Laboratory data

| formula | unit cell, measured |
|---|---|
| Ca10(PO4)6(OH)0.4Cl1.6 (powder, apatite) | a = 9.596 Å, c = 6.822 Å |